Reported measurements

compound	linear thermal expansion coefficient (lab-measured) [10⁻⁶/K]
Nb2AlC (average over a and c axes)	8.1
MnWO4	7.7
In (along a, 200 K)	39.5
LaCrO3 (hexagonal, above the 240-290 C phase transition)	9.5